{"formula": "Cr0.095Ni0.204Co0.70 (fcc, main ternary interdiffusion coefficient, Co solvent-fixed frame, for Ni, 1573 K)", "source": "measured", "diffusion coefficient [cm²/s]": 2.3e-10}
{"formula": "CoO (for Co, 1273 K)", "source": "measured", "diffusion coefficient [cm²/s]": 3e-09}
{"formula": "Si (amorphous, for Sb, 673 K)", "source": "measured", "diffusion coefficient [cm²/s]": 2e-19}
{"formula": "Si (edge-defined film-fed-growth silicon, p-type B-doped, for Cr, 298 K)", "source": "measured", "diffusion coefficient [cm²/s]": 5.3e-17}
{"formula": "Ag (approximate value, for Au, 773 K)", "source": "measured", "diffusion coefficient [cm²/s]": 1e-13}
{"formula": "Ge (for Sb, 1133 K)", "source": "measured", "diffusion coefficient [cm²/s]": 1e-10}
{"formula": "Fe2.5Mn0.5O4 (spinel, self-diffusion, in air, for Fe, 1593 K)", "source": "measured", "diffusion coefficient [cm²/s]": 4.9e-08}
{"formula": "TiN (film, sputtered film on steel, annealed in hydrogen, for Fe, 1173 K)", "source": "measured", "diffusion coefficient [cm²/s]": 8.9e-15}
{"formula": "CuI (interdiffusion, about 5 mol% concentration difference, for Ag, 685 K)", "source": "measured", "diffusion coefficient [cm²/s]": 1.56e-05}
{"formula": "Ni0.826Cr0.097Al0.077 (ternary interdiffusion, diagonal term CrCr, Ni as solvent, for Cr, 1373 K)", "source": "measured", "diffusion coefficient [cm²/s]": 1e-10}
{"formula": "Fe (at 0.88 of melting temperature, for Fe)", "source": "measured", "diffusion coefficient [cm²/s]": 4.5e-10}
{"formula": "La0.6Sr0.4Co0.8Fe0.2O3 (tracer diffusion, for O, 973 K)", "source": "measured", "diffusion coefficient [cm²/s]": 2e-08}
{"formula": "CuI (for Ag, 685 K)", "source": "measured", "diffusion coefficient [cm²/s]": 1.56e-05}
{"formula": "Fe (δ, dilute solution, for O, 1723 K)", "source": "measured", "diffusion coefficient [cm²/s]": 4.1e-05}
{"formula": "Pr (α, for Au, in the basal plane, 1053 K)", "source": "measured", "diffusion coefficient [cm²/s]": 4e-06}
{"formula": "Fe (α, for H, 1173 K)", "source": "measured", "diffusion coefficient [cm²/s]": 0.00063}
{"formula": "Al (mean of two measurements, for Al, 916 K)", "source": "measured", "diffusion coefficient [cm²/s]": 1.29e-08}
{"formula": "As40S60 (amorphous, thermal diffusion of 30 nm Ag layer into bulk glass, for Ag, 393 K)", "source": "measured", "diffusion coefficient [cm²/s]": 1.6e-14}
{"formula": "Pb (film, volume diffusion, from diffusional creep analysis of 0.2 um film, for Pb, 350 K)", "source": "measured", "diffusion coefficient [cm²/s]": 1.5e-16}
{"formula": "WSi2 (for P, 1073 K)", "source": "measured", "diffusion coefficient [cm²/s]": 3.3e-12}
{"formula": "CoFe2O4 (spinel, self-diffusion, for Fe, 1403 K)", "source": "measured", "diffusion coefficient [cm²/s]": 1e-11}
{"formula": "Fe (γ, chemical diffusion, 0-2 at.% Si, for Si, 1566 K)", "source": "measured", "diffusion coefficient [cm²/s]": 1.7e-09}
{"formula": "GaN (film, for Er, 1073 K)", "source": "measured", "diffusion coefficient [cm²/s]": 2e-17}
{"formula": "Ag (for Ag, 1123 K)", "source": "measured", "diffusion coefficient [cm²/s]": 1e-09}